Cd (typical value) was studied experimentally, and its longitudinal speed of sound equals 2800 m/s. As measured, Cu is found to have a longitudinal speed of sound of 4560 m/s. As measured, W is found to have a longitudinal speed of sound of 5400 m/s. Al (along [111]) was studied experimentally, and its longitudinal speed of sound equals 6496 m/s. Tb (293 K) was studied experimentally, and its longitudinal speed of sound equals 2920 m/s. Zn (typical value) was studied experimentally, and its longitudinal speed of sound equals 4200 m/s. CaCO3 (R-3c, calcite, average velocity for the mineral) was studied experimentally, and its longitudinal speed of sound equals 6600 m/s. Ni (unmagnetized, soft, 293 K) was studied experimentally, and its longitudinal speed of sound equals 5608 m/s. SiO2 (quartz) was studied experimentally, and its longitudinal speed of sound equals 5736 m/s. Pb (isotropic, derived from tabulated elastic moduli) was studied experimentally, and its longitudinal speed of sound equals 2160 m/s. As measured, Ge is found to have a longitudinal speed of sound of 5400 m/s. As measured, Pb0.94Mn0.06Te is found to have a longitudinal speed of sound of 2797 m/s. As measured, LiNbO3 (along transducer thickness) is found to have a longitudinal speed of sound of 7340 m/s. Zn4Si2O7(OH)2(H2O) (hemimorphite, near a-b plane; along = direction cosines, along [-0.89,0.455,0.011], 298 K) was studied experimentally, and its longitudinal speed of sound equals 5493 m/s. Na (bcc) was studied experimentally, and its longitudinal speed of sound equals 3200 m/s. As measured, Sn (approximate typical value, 298 K) is found to have a longitudinal speed of sound of 3400 m/s. Ta (Im-3m, bcc) was studied experimentally, and its longitudinal speed of sound equals 4100 m/s. SiC (ceramic, 1.8% porosity) was studied experimentally, and its longitudinal speed of sound equals 11800 m/s. TiO2 (P42/mnm, rutile, from elastic constants, along [110]) was studied experimentally, and its longitudinal speed of sound equals 9923 m/s. Ni (polycrystal, fcc) was studied experimentally, and its longitudinal speed of sound equals 5777 m/s. TiO2 (P42/mnm, rutile, from elastic constants and density, along [100]) was studied experimentally, and its longitudinal speed of sound equals 8014 m/s. As measured, LiNbO3 (along 36° rotated Y-cut normal) is found to have a longitudinal speed of sound of 7340 m/s. As measured, SiO2 (quartz, X-cut, thickness mode, along a) is found to have a longitudinal speed of sound of 5740 m/s. As measured, LiNa5Mo9O30 (along c) is found to have a longitudinal speed of sound of 4780 m/s. As measured, PbMoO4 (tetragonal, pure mode direction, -16 deg from [100] in (001) plane; from elastic constants, in the basal plane) is found to have a longitudinal speed of sound of 3780 m/s. As measured, SiO2 (amorphous, 293 K) is found to have a longitudinal speed of sound of 6000 m/s. As measured, Ni (298 K) is found to have a longitudinal speed of sound of 5600 m/s. As measured, Yb (Fm-3m, fcc) is found to have a longitudinal speed of sound of 1800 m/s. As measured, Ti (polycrystal, hcp) is found to have a longitudinal speed of sound of 6021 m/s. SiC (ceramic, α) was studied experimentally, and its longitudinal speed of sound equals 12200 m/s. Zn4Si2O7(OH)2(H2O) (hemimorphite, near a-b plane; along = direction cosines, along [-0.975,0.218,0.033], 298 K) was studied experimentally, and its longitudinal speed of sound equals 5179 m/s. As measured, CaCO3 (calcite, average for the mineral) is found to have a longitudinal speed of sound of 6600 m/s.